compound & method & Curie temperature [K] \\
\hline
Co21Mo2B6 (Fm-3m, Cr23C6 type) & experiment & 545 \\
Ni0.95V0.05 & experiment & 385 \\